Measured properties

In the laboratory, Cs2Cd(SO4)2(H2O)6 (at 589 nm, middle principal value, 298 K) shows a refractive index of 1.5.

According to lab measurements, RbH2PO4 (at 632.8 nm, along c) has a refractive index of 1.5.

In the laboratory, As2Se3 (amorphous) shows a refractive index of 2.8.

In the laboratory, As2S3 (amorphous, at 3300 nm) shows a refractive index of 2.4.

According to lab measurements, YAl3(BO3)4 (at 589.3 nm, Nd-doped (NYAB), in the basal plane) has a refractive index of 1.8.

According to lab measurements, CaB2Si2O8 (at 405 nm, danburite, middle principal value) has a refractive index of 1.6.

According to lab measurements, CaP2O6 (at 589 nm, uniaxial form, in the basal plane) has a refractive index of 1.6.

In the laboratory, Ge (infrared, long-wavelength limit, 300 K) shows a refractive index of 4.

According to lab measurements, BaSiO3 (at 589 nm, orthorhombic, greatest principal value) has a refractive index of 1.7.

In the laboratory, CoSO4(H2O)7 (P21/c, at 589 nm, bieberite, middle principal value) shows a refractive index of 1.5.

In the laboratory, GaAs (at 12005 nm, 300 K) shows a refractive index of 3.3.

According to lab measurements, HgO (at 589 nm, montroydite) has a refractive index of 2.5.

In the laboratory, AgCl (at 434 nm, 297 K) shows a refractive index of 2.1.

In the laboratory, NH4ClO4 (at 589 nm, orthorhombic, single value listed) shows a refractive index of 1.5.

According to lab measurements, NH4In(SO4)2(H2O)12 (at 431 nm, alum, 290 to 294 K) has a refractive index of 1.5.

In the laboratory, ZnSe (at 7000 nm) shows a refractive index of 2.4.

According to lab measurements, In2O3 (film, crystalline sol-gel coating) has a refractive index of 1.9.

In the laboratory, KHg(SCN)3 (at 589 nm, middle principal value) shows a refractive index of 1.8.

In the laboratory, KCl (at 500 nm) shows a refractive index of 1.5.

In the laboratory, LiNbO3 (at 441.6 nm, doped 0.34 at% Nd, 2.56 mol% MgO, along c) shows a refractive index of 2.3.

According to lab measurements, Si (average index) has a refractive index of 3.5.

According to lab measurements, H2KAl(PO4)2(H2O)1 (at 589 nm, middle principal value) has a refractive index of 1.5.

In the laboratory, CaCO3 (at 589 nm, calcite, one index of a birefringent crystal) shows a refractive index of 1.7.

According to lab measurements, UO2Pb2(CO3)3 (at 589 nm, least principal value) has a refractive index of 1.8.

According to lab measurements, RbF (at 589 nm, cubic) has a refractive index of 1.4.

According to lab measurements, Ge (infrared ATR material) has a refractive index of 4.

According to lab measurements, CsI (at 50000 nm, 293 K) has a refractive index of 1.6.

In the laboratory, ZnS (at 656 nm, multispectral grade) shows a refractive index of 2.3.

According to lab measurements, HgO (at 671 nm, montroydite, lithium line, middle principal value) has a refractive index of 2.5.

According to lab measurements, BaB2O4 (along c) has a refractive index of 1.5.

In the laboratory, KAlSi3O8 (at 589 nm, orthoclase) shows a refractive index of 1.5.

In the laboratory, CaS2O6(H2O)4 (at 687 nm, rhombohedral, in the basal plane) shows a refractive index of 1.5.